Values from experiment

C60 (film) by measurement -> refractive index 2
Si (at 345.3 nm) by measurement -> refractive index 5.3